| formula | band gap [eV], experimental |
|---|---|
| CdSe (0 K) | 1.8 |
| AlAs (F-43m, zincblende, indirect, X minimum, 298 K) | 2.13 |
| Y2O3 | 5.8 |
| InAs0.91Sb0.09 (77 K) | 0.33 |
| AgGaSe2 (I-42d, chalcopyrite) | 1.65 |
| PbO (massicot (β), approximate value) | 2.8 |
| Si (Fd-3m, diamond, 0 K) | 1.15 |
| Cu1.8S (digenite, direct, approximate) | 1.5 |
| YBa2Cu3O6.1 (thermal gap, twice the intrinsic conductivity slope above 500 C; approximate oxygen content, high-temperature conductivity) | 1.24 |
| Si (diamond, 300 K) | 1.08 |
| SrTiO3 (film, in capacitor with Ru electrode, internal photoemission) | 3.2 |
| InAs | 0.35 |